Values from experiment

## TlFe3(SO4)2(OH)6 (R-3m, jarosite)
Experimental results
Curie-Weiss temperature: -813 K

## Co2AlO4 (spinel)
Experimental results
Curie-Weiss temperature: -30 K

## Cd0.2Co0.9Ti0.1Fe1.8O4 (Fd-3m, spinel)
Experimental results
Curie-Weiss temperature: 719 K

## GdRh2Si2 (along c)
Experimental results
Curie-Weiss temperature: 6.5 K

## CeZn2 (Imma, KHg2 type)
Experimental results
Curie-Weiss temperature: 24 K

## Cs2MnCl4 (Pnma, β (high-temperature, Cs2CoCl4 type), uncertainty 30 K, from high-temperature susceptibility)
Experimental results
Curie-Weiss temperature: -25 K

## La2LiRuO6 (P21/c, double perovskite)
Experimental results
Curie-Weiss temperature: -170 K

## Co(NO3)2(H2O)6 (fit above 8 K)
Experimental results
Curie-Weiss temperature: 8 K

## CeAl3 (high-temperature Curie-Weiss fit)
Experimental results
Curie-Weiss temperature: -46 K

## Na5Cr3F14 (chiolite type)
Experimental results
Curie-Weiss temperature: -32 K

## NdRh2Ge2
Experimental results
Curie-Weiss temperature: 0 K

## CoO (NaCl structure)
Experimental results
Curie-Weiss temperature: -330 K

## UGaCo (polycrystal, modified Curie-Weiss fit)
Experimental results
Curie-Weiss temperature: 53 K

## MnGeO3 (Pbca, orthopyroxene (enstatite type), earlier measurement, Curie-Weiss fit above about 50 K)
Experimental results
Curie-Weiss temperature: -54 K

## Nd (α, polycrystalline or average)
Experimental results
Curie-Weiss temperature: 3.3 K

## Ho2Se3 (Fddd, polycrystal, ζ, Sc2S3 type)
Experimental results
Curie-Weiss temperature: 0 K